Reported measurements

Experiments find that Pb2MgTeO6 (cubic, for Mg-O) has a bond length of 2.081 Å. Experiments find that ZnI2 (for Zn-I) has a bond length of 2.645 Å. Experiments find that Ca0.922Ba0.300Mn0.923In1.570(PO4)3 (alluaudite type, shortest of 6, partially occupied site, for Mn-O) has a bond length of 2.266 Å. Experiment gives SnS (orthorhombic, for Sn-S) a bond length of 2.62 Å. Experiment gives N2H6Cl2 (solid, for N-N) a bond length of 1.42 Å. Experiments find that Ca2Al2SiO7 (gehlenite, tetrahedral Al site T1, for Al-O) has a bond length of 1.785 Å. Experiment gives Sc (hexagonal, for Sc-Sc) a bond length of 3.26 Å. Experiment gives InSb (F-43m, zinc blende, for In-Sb) a bond length of 2.805 Å.